By experiment, one obtains for Pb10Cu(CrO4)6(SiO4)2F2 (iranite, triclinic, natural mineral) a unit cell of a = 9.57 Å, b = 11.42 Å, c = 10.84 Å.

Measurements on (Ag0.57Ni0.22)Ni(H2O)2BP2O8(H2O)0.67 (hexagonal) yield a unit cell of a = 9.385 Å, c = 15.841 Å.

Measurements on Ag0.4Cu1.6Se (Fm-3m, fcc, 573 K) yield a unit cell of a = 5.826 Å.

Measurements on CuAl2 (I4/mcm, tetragonal) yield a unit cell of a = 6.052 Å, c = 4.878 Å.

By experiment, one obtains for Cs3P3O6S3 a unit cell of a = 13.013 Å, b = 8.337 Å, c = 13.108 Å.

By experiment, one obtains for Al4(OH)8Si4O10 (kaolinite) a unit cell of a = 5.14 Å, b = 8.93 Å, c = 7.37 Å.

By experiment, one obtains for ZnO (P63mc, wurtzite, 300 K) a unit cell of a = 3.245 Å.

Measurements on Cd2Re2O7 (α-pyrochlore) yield a unit cell of a = 10.223 Å.